- ZnS (F-43m, zincblende, 293 K): elastic constant C11 (measured) 103.2 GPa
- TiB2: elastic constant C11 (measured) 660 GPa
- RbH2PO4 (tetragonal, 299 K): elastic constant C11 (measured) 67 GPa
- BiB3O6 (α, 298 K): elastic constant C11 (measured) 124 GPa
- MgO (298 K): elastic constant C11 (measured) 289.2 GPa
- NaI (Fm-3m, NaCl type, 298 K): elastic constant C11 (measured) 30.3 GPa
- RbI (Fm-3m, NaCl type, adiabatic, 298 K): elastic constant C11 (measured) 25.73 GPa
- CdS (greenockite): elastic constant C11 (measured) 88.4 GPa
- Te (P3121, trigonal, adiabatic): elastic constant C11 (measured) 32.8 GPa
- Au (293 K): elastic constant C11 (measured) 186 GPa
- Mg0.845Fe0.155SiO3 (bronzite (orthopyroxene), 84.5 percent MgSiO3): elastic constant C11 (measured) 230 GPa
- Fe3O4 (magnetite, 298 K): elastic constant C11 (measured) 275 GPa